Laboratory data

Experiments find that Ca2Pb3(PO4)3Cl (P63/m, phosphohedyphane, apatite structure, for Pb-Cl) has a bond length of 3.1 Å.

Experiments find that Bi4In2Pb4S13 (shortest of several, for Pb-S) has a bond length of 2.9 Å.

Experiment gives (NH4)2V(SO4)2(H2O)6 (Tutton salt, for V-O) a bond length of 2.1 Å.

Experiments find that Lu3Al5O12 (Ia-3d, garnet, octahedral site, for Al-O) has a bond length of 1.9 Å.

Experiments find that CoSb3 (skutterudite, shorter side of Sb4 rectangle, for Sb-Sb) has a bond length of 2.9 Å.

Experiment gives LaIrSi (P213, LaIrSi (ZrOS) type, three shorter of four La-Si distances, for La-Si) a bond length of 3.2 Å.

Experiments find that NiSb2 (for Sb-Sb, 298 K) has a bond length of 2.9 Å.

Experiments find that BaSe (for Ba-Se) has a bond length of 3.3 Å.

Experiment gives MgAlB14 (Imma, partly occupied Al site, for Al-B) a bond length of 2.1 Å.

Experiment gives FeTiO3 (R-3, ilmenite, shorter of two Fe-O distances, for Fe-O) a bond length of 2.1 Å.

Experiment gives HfB2 (P6/mmm, C32, for B-B) a bond length of 1.8 Å.

Experiment gives TaFeTe4 (C2/m, α, for Fe-Te, 85 K) a bond length of 2.6 Å.

Experiment gives RbPaF6 (Cmce, orthorhombic, non-bridging fluorines, for Pa-F) a bond length of 2.1 Å.

Experiments find that Na2CaSi6O14 (mean over octahedral Si site, for Si-O, 298 K) has a bond length of 1.8 Å.

Experiments find that SiO2 (α-quartz, shorter of two Si-O bonds, for Si-O) has a bond length of 1.6 Å.

Experiments find that Ba2Pt9B6 (powder, Ba2/3Pt3B2 type, hexagonal, interlayer Pt-Pt distance, for Pt-Pt) has a bond length of 2.6 Å.